Experimental results

In the laboratory, NdRe4Al8 (I4/mmm, CeMn4Al8 type) shows a unit cell of a = 9.03 Å, c = 5.14 Å.